Values from experiment

MnWO4 (P2/c, monoclinic) | measured | Curie-Weiss temperature -71 K
Gd1.01S0.95 | measured | Curie-Weiss temperature -102 K
NiCl2(H2O)6 (Curie-Weiss fit 13.8-20.4 K, along c_perp (in ac plane, perpendicular to a||)) | measured | Curie-Weiss temperature -8.11 K
Eu2(SO4)3 (fit 293-673 K with added temperature-independent paramagnetism) | measured | Curie-Weiss temperature -101.9 K